| composition | Schottky barrier for electrons [eV], measured |
|---|---|
| ZnO ((000-1) face, O face, silver oxide contact, with Ag) | 1 |